compound & method & thermal conductivity [W/(cm K)] \\
\hline
ThO2 (ceramic, sintered, density 9.525 g/cm3, not porosity-corrected, 343 K) & experiment & 0.11 \\
Cr (1400 K) & experiment & 0.611 \\
ZnSe & experiment & 0.2 \\
Nb0.396Ti0.604 (4.2 K) & experiment & 0.001 \\
ZnFe2O4 (ceramic, sintered at 1300 C, 180 K) & experiment & 0.0402 \\
KH2AsO4 (below Curie temperature, along a, 73.5 K) & experiment & 0.035 \\
Cd (194 K) & experiment & 1.05 \\
SnO2 (ceramic, 98 wt% SnO2, bulk density 6.5 g/cm3, 338.2 K) & experiment & 0.295 \\
Bi (polycrystal, 273.2 K) & experiment & 0.0822 \\
CdTe (at high temperature, not room temperature) & experiment & 0.01 \\
Al (purity at least 99.9%, 800 K) & experiment & 2.2 \\
Bi0.6Sb1.4Te3 (p-type) & experiment & 0.0148 \\
Si (Fd-3m, diamond, 973 K) & experiment & 0.31 \\
InP (polycrystal, n-type, n = 6.3e16 cm-3 at 77 K, 298 K) & experiment & 0.68 \\
Y3Al5O12 (Nd-doped, 4.2e19 cm-3, 133 K) & experiment & 0.319 \\
Sc (298 K) & experiment & 0.157 \\